Values from experiment

| compound | bond length [Å], measured |
|---|---|
| Mn3GaC (polycrystal, cubic antiperovskite, antiferromagnetic state, for Mn-C, 80 K) | 1.937 |
| Al2SiO5 (sillimanite, mean, tetrahedral Al2 site, for Al-O) | 1.763 |
| Ca2(SiO3)(OH)2 (hillebrandite, average over silicate tetrahedra, refined structure, for Si-O) | 1.639 |
| Te4O9 (Te(IV) site, second of four bonds, for Te-O) | 1.902 |
| Yb2Fe3O7 (P63/mmc, Fe(2) site, double T layer, in-plane O(3), for Fe-O) | 2.01 |
| TiOF2 (O and F randomly distributed, for Ti-F) | 1.9 |
| Pr2Si2O7 (RE Di A, mean over SiO4 tetrahedron, all Si sites, for Si-O) | 1.63 |
| Al2Si4O10(OH)2 (pyrophyllite, mean of tetrahedron, site Si2, for Si-O) | 1.618 |
| Ce2(SO4)3(H2O)9 (P63/m, hexagonal, Ce(2) site, to water oxygen, for Ce-O) | 2.507 |
| C (graphite, for C-C) | 1.41 |
| Ba(N3)2 (first azide ion, other bond, for N-N) | 1.164 |
| (NH4)3ThF7 (Pnma, unshared F, for Th-F) | 2.25 |